According to lab measurements, Si (double acceptor, 0/- level, substitutional, Poole-Frenkel corrected, assuming capture cross section varies as T^-2, for Cd) has a defect level above the valence band of 510 meV. According to lab measurements, Ge (acceptor, 0/-, substitutional, for Ga) has a defect level above the valence band of 11.3 meV. According to lab measurements, C (Fd-3m, diamond, acceptor, substitutional, ionisation energy, for B) has a defect level above the valence band of 372 meV. According to lab measurements, Si (for O) has a defect level above the valence band of 350 meV. In the laboratory, GaN (film, shallow acceptor, approximate, from free-to-acceptor band near 80 K, for Mg) shows a defect level above the valence band of 190 meV. According to lab measurements, GaN (film, 5e+17 carriers per cm³, acceptor, Si codoped, NA 1.8e20, ND 1.2e20 cm-3, for Mg) has a defect level above the valence band of 98 meV. In the laboratory, In0.49Ga0.51P (film, acceptor, Zn-doped layers, low temperature, for Zn) shows a defect level above the valence band of 21 meV. According to lab measurements, Si (acceptor, substitutional, at liquid-helium temperature, for Al) has a defect level above the valence band of 68.4 meV. According to lab measurements, SiC (R3m, 15R, acceptor, cubic site, for B) has a defect level above the valence band of 700 meV. In the laboratory, InSb (acceptor, singly negative centre Ag-, for Ag, 4.2 to 300 K) shows a defect level above the valence band of 56 meV. In the laboratory, Ge (acceptor, for Cd) shows a defect level above the valence band of 55 meV. According to lab measurements, InP (acceptor, In site, for Hg) has a defect level above the valence band of 95 meV. According to lab measurements, GaN (film, acceptor, Mg-related, thermal activation energy, for Mg) has a defect level above the valence band of 130 meV. According to lab measurements, ZnSe (film, acceptor activation energy, for Sb) has a defect level above the valence band of 55 meV. According to lab measurements, GaP (acceptor, Ga site, for Zn) has a defect level above the valence band of 69.7 meV. According to lab measurements, CdTe (acceptor, Te site, for N) has a defect level above the valence band of 56 meV. According to lab measurements, Ge (Cu2- level, for Cu, 20 to 300 K) has a defect level above the valence band of 410 meV. In the laboratory, CuGaSe2 (acceptor on Se site, for P) shows a defect level above the valence band of 50 meV. In the laboratory, GaAs (shallow acceptor, for Zn, 20 K) shows a defect level above the valence band of 30.6 meV. According to lab measurements, ZnO (film, acceptor, N-implanted and annealed, from thermal quenching of acceptor-bound exciton peak, approximate, for N) has a defect level above the valence band of 118 meV. In the laboratory, SiC (F-43m, 3C, acceptor, for Al) shows a defect level above the valence band of 270 meV. In the laboratory, GaN (film, acceptor, A2 deep distorted configuration, less accurate, for Mg) shows a defect level above the valence band of 240 meV. According to lab measurements, Ge (Cu- level, for Cu, 20 to 300 K) has a defect level above the valence band of 330 meV. In the laboratory, ZnSe (acceptor, 1s ground state binding energy, for Na) shows a defect level above the valence band of 102 meV.